TiC (Fm-3m, rock-salt, 298 K) was studied experimentally, and its formation enthalpy equals -184 kJ/mol.
As measured, Ba3N2 (298 K) is found to have a formation enthalpy of -341 kJ/mol.
As measured, Ge3N4 (298 K) is found to have a formation enthalpy of -67 kJ/mol.
P (red, relative to white phosphorus, 298 K) was studied experimentally, and its formation enthalpy equals -18 kJ/mol.